Laboratory data

formula	unit cell (experimental)
ZrLa2S5 (orthorhombic)	a = 11.49 Å, b = 7.39 Å, c = 8.22 Å
YBa2Cu3O6 (tetragonal (123))	a = 3.86 Å, c = 11.84 Å
CaAl4Fe8O19 (P63/mmc, magnetoplumbite type)	a = 5.83 Å, c = 22.14 Å
NaAl11O17 (β-Al2O3 type)	a = 5.62 Å, c = 22.58 Å
LaOI (P4/nmm, PbFCl type)	a = 4.14 Å, c = 9.13 Å
LaCoO3 (powder, rhombohedral perovskite, from acetate gel, fired at 600 C)	a = 5.45 Å, c = 13.21 Å
SiO2 (melanophlogite, cubic, clathrate type)	a = 13.4 Å
H2O (P63/mmc, ice Ih, 273 K)	a = 4.52 Å, c = 7.36 Å
CuFeS2 (I-42d, chalcopyrite, 298 K)	a = 5.29 Å
LiCoPO4 (powder, hydrothermal from CoSO4, carbon-containing powder, annealed 700 C)	b = 5.93 Å
CsBa2SnS4Cl (α, monoclinic)	c = 12.6 Å
Cr (bcc, 293 K)	a = 2.88 Å
Li2VSe2 (1T, 4 K)	a = 3.99 Å, c = 6.43 Å
Sn2OSO4 (P-421c, tetragonal)	a = 10.93 Å, c = 8.93 Å
CaFe4Sb12 (Im-3, skutterudite)	a = 9.17 Å
CeNiIn (P-62m, Fe2P type)	a = 7.52 Å, c = 3.97 Å
PbCl2 (PbCl2 type (C23))	a = 7.62 Å, b = 4.54 Å, c = 9.05 Å
GdAg2 (I4/mmm, C11 type)	a = 3.73 Å
PdIn3 (D8f, approximate composition)	a = 9.42 Å
Mg3Al4(PO4)4(OH)6(H2O)2 (souzalite)	a = 11.74 Å, b = 5.11 Å, c = 13.58 Å
LiCl (Fm-3m, rock-salt (B1), 298 K)	a = 5.13 Å
TiAl (P4/mmm, γ, L1_0, at 50 at.% Al)	c = 4.07 Å
Fe4N (P-43m)	a = 3.8 Å
CoV3O8 (orthorhombic)	a = 14.38 Å, b = 9.95 Å, c = 8.45 Å
MnO (NaCl type, defect or distorted structure)	a = 4.45 Å
Cr2N (hexagonal)	a = 2.74 Å, c = 4.45 Å
Ce3.66Ge4Y0.86 (defect Ce2Sc3Si4 type)	a = 7.75 Å, b = 14.99 Å, c = 7.92 Å
RhPS (pyrite type, 298 K)	a = 5.64 Å
PbAu2 (Fd-3m, MgCu2 type)	a = 7.94 Å
TaBr5 (powder, orthorhombic)	a = 6.12 Å
CdI2 (P-3m1, CdI2 type)	c = 6.86 Å
Ho3Si1.25S7 (hexagonal)	a = 9.73 Å, c = 5.7 Å